Measured properties

Task: give the experimental result for Al6Si2O13 (ceramic, mullite, void-free value, corrected for porosity).
Answer: Young's modulus 229.1 GPa

Task: give the experimental result for Al2O3 (ceramic, 99% alumina, sintered, not fully dense).
Answer: Young's modulus 345 GPa

Task: give the experimental result for Al2O3 (ceramic, 96% purity, density 3.8 g/cc).
Answer: Young's modulus 314 GPa

Q: What Young's modulus has been measured for Ti (P63/mmc, polycrystal, α, commercially pure)?
A: 111.5 GPa.